Laboratory data

BeI2 (298.15 K) | experimental | formation enthalpy -192.5 kJ/mol
HgS (298 K) | experimental | formation enthalpy -53.346 kJ/mol
Li3N (298 K) | experimental | formation enthalpy -164.4 kJ/mol
AuPb2 (tetragonal, 298 K) | experimental | formation enthalpy -6.3 kJ/mol
CuSO4 | experimental | formation enthalpy -771.36 kJ/mol
S (monoclinic β, relative to rhombic sulfur) | experimental | formation enthalpy 0.3 kJ/mol
HgO (red, 298 K) | experimental | formation enthalpy -91 kJ/mol
TaN (hexagonal) | experimental | formation enthalpy -252.5 kJ/mol
CrN (carlsbergite, 298.15 K) | experimental | formation enthalpy -118 kJ/mol
CsBr | experimental | formation enthalpy -400 kJ/mol